Experimental results

[measured] ZnSe (average value): refractive index = 2.42
[measured] WO3 (mean of principal indices, 298 K): refractive index = 2.5